Experimental results

- V30Fe10Ti39Cr21 (Im-3m, bcc): unit cell (experimental) a = 3.061 Å
- SrHgGeSe4 (orthorhombic, 153 K): unit cell (experimental) a = 10.838 Å, b = 10.746 Å, c = 6.638 Å